Values from experiment

By experiment, one obtains for Ag (chemical diffusion, 0-8.5 at.% Mn, for Mn, 849 to 1206 K) an activation energy of diffusion of 179.6 kJ/mol.

Measurements on Hf (Im-3m, β (bcc), for N) yield an activation energy of diffusion of 124 kJ/mol.

By experiment, one obtains for Fe (γ (fcc), for Fe) an activation energy of diffusion of 270 kJ/mol.

By experiment, one obtains for Co3Ti (interdiffusion, 21 at% Ti, for Co-Ti, 1173 to 1413 K) an activation energy of diffusion of 167.5 kJ/mol.

Measurements on TiO2 (P42/mnm, rutile, 3He, implanted, for He, along c) yield an activation energy of diffusion of 120 kJ/mol.

Measurements on Fe (Im-3m, α, non-magnetic (paramagnetic) α-iron, for V) yield an activation energy of diffusion of 240 kJ/mol.

Measurements on Zn (self-diffusion, for Zn) yield an activation energy of diffusion of 90 kJ/mol.

By experiment, one obtains for Au (polycrystal, for Pt, 973 to 1273 K) an activation energy of diffusion of 201.4 kJ/mol.

By experiment, one obtains for V (interstitial N, relaxation peak at 1 Hz, for N, 545 K) an activation energy of diffusion of 142.7 kJ/mol.

By experiment, one obtains for Ag (for Ni, 1021 to 1224 K) an activation energy of diffusion of 229 kJ/mol.

By experiment, one obtains for Fe (Im-3m, bcc, fully ordered ferromagnetic state, for W) an activation energy of diffusion of 298 kJ/mol.

Measurements on Fe (Im-3m, α, bcc, paramagnetic range, for Ag) yield an activation energy of diffusion of 278 kJ/mol.

Measurements on Fe0.95Si0.05 (α, chemical interdiffusion, for Si, 1073 to 1673 K) yield an activation energy of diffusion of 247.4 kJ/mol.

Measurements on Al (for Co, 724 to 930 K) yield an activation energy of diffusion of 175.7 kJ/mol.

By experiment, one obtains for ZrSiO4 (I41/amd, zircon, 4He, natural, radiation dose 4.7e17 alpha/g, for He, along c) an activation energy of diffusion of 166 kJ/mol.

Measurements on Co0.89Ni0.11 (polycrystal, paramagnetic region, for Ni, 1417 to 1570 K) yield an activation energy of diffusion of 262.5 kJ/mol.